Pb2(CO3)(S2O3) (fassinaite) by measurement -> unit cell a = 16.32 Å, b = 8.76 Å, c = 4.58 Å
KCl (Fm-3m, rock-salt, extrapolated to 0 K, 0 K) by measurement -> unit cell a = 6.23 Å
CrO2.14 (P42/mnm, rutile) by measurement -> unit cell a = 4.42 Å, c = 2.92 Å
(NH4)2PbFe(NO2)6 (J2_1 or related) by measurement -> unit cell a = 10.39 Å
Ce2O3 (P-3m1, hexagonal La2O3 type) by measurement -> unit cell a = 3.89 Å, c = 6.07 Å
PdSn (MnP type (B31)) by measurement -> unit cell a = 3.87 Å, b = 6.13 Å, c = 6.32 Å
LiCrMnO4 (spinel) by measurement -> unit cell a = 8.2 Å
K2Ce(SO4)3(H2O) by measurement -> unit cell a = 20.6 Å, b = 7.07 Å, c = 18.58 Å
ZrIn (Fm-3m, A1) by measurement -> unit cell a = 4.42 Å
Si3N4 (P31c, powder, α) by measurement -> unit cell a = 7.75 Å, c = 5.62 Å
Be3P2 (cubic) by measurement -> unit cell a = 10.17 Å
Co1.9Mn1.1O4 (Fd-3m, cubic spinel, 298 K) by measurement -> unit cell a = 8.29 Å
Hg3Tl4As8Sb2S20 (vrbaite) by measurement -> unit cell c = 11.29 Å
Tm2Ni9Ga8 (R-3m, Th2Zn17 type) by measurement -> unit cell a = 8.71 Å, c = 12.07 Å
Na3.6Al3.6Si12.4O32(H2O)14 (I41/amd, zeolite Na-P, gismondine type) by measurement -> unit cell a = 10 Å, c = 10.07 Å
Pb2Zn(OH)4(SO4)(H2O) (cherokeeite) by measurement -> unit cell a = 17.17 Å, b = 6.47 Å, c = 17.53 Å
YH1.95 (δ, in two-phase Zr-Y hydride; H content from lattice parameter, 298 K) by measurement -> unit cell a = 5.21 Å
La1.85Sr0.15CuO4 (I4/mmm, K2NiF4 type, high-temperature tetragonal, 293 K) by measurement -> unit cell a = 3.78 Å, c = 13.24 Å
Ca3Ge(OH)6(SO4)2(H2O)3 (P-62c, schaurteite) by measurement -> unit cell a = 8.53 Å, c = 10.8 Å
CuInGeSe4 (tetragonal) by measurement -> unit cell c = 11.12 Å
I2 by measurement -> unit cell a = 4.78 Å, c = 9.77 Å
Sn17Zn7P22Br8 (clathrate-I) by measurement -> unit cell a = 10.74 Å
RhSi (α, MnP type) by measurement -> unit cell a = 5.53 Å, b = 3.06 Å, c = 6.36 Å
Li11Ge6 (orthorhombic) by measurement -> unit cell a = 4.38 Å, b = 24.45 Å, c = 10.64 Å